Reported measurements

Zn1.5NiTe0.5O4 (Fd-3m, spinel) was studied experimentally, and its density equals 6.15 g/cm³.

Ag7PbP3S12 (monoclinic, calculated from X-ray cell, 298 K) was studied experimentally, and its density equals 4.865 g/cm³.

Al0.4Ba3.6Fe2S7.4 (P-1) was studied experimentally, and its density equals 3.9 g/cm³.

SmPb2BiS5 (orthorhombic, calculated from lattice parameters) was studied experimentally, and its density equals 6.66 g/cm³.